Experimental results

NiO (film, ultrathin, 20 monolayers on MgO) | measured | Néel temperature 470 K
Ca3Mn2Ge3O12 | measured | Néel temperature 13 K
Fe0.26W0.74O2.22F0.78 (FeF3 type) | measured | Néel temperature 62 K
TbPd2Ge2 | measured | Néel temperature 4.2 K